Reported measurements

Ti28.8Al10.8Zr1.2Nb9.6N49.6 (Fm-3m, film, NaCl type, arc ion plated on WC-8%Co, -100 V bias) | measured | Vickers hardness 3280 kgf/mm²